Values from experiment

SnF2 (monoclinic, Cartesian axes 1 along a, 2 along b, 293 K) by measurement -> elastic constant C46 3.5 GPa